Li₂BaSnSe₄ possesses a bandgap of 2.18 eV.

With a bandgap of 1.13 eV, HfSe₂ is a semiconductor.